According to lab measurements, B4C (ceramic, rhombohedral, hot pressed, 1 kg load) has a Vickers hardness of 26 GPa.
In the laboratory, Y3Al5O12 (Ia-3d, garnet) shows a Vickers hardness of 12.6 GPa.
According to lab measurements, Ti2AlC (polycrystal, 98.6% dense, spark plasma sintered) has a Vickers hardness of 4.3 GPa.
In the laboratory, TiB2 (ceramic, 97.5% dense, hot pressed) shows a Vickers hardness of 26 GPa.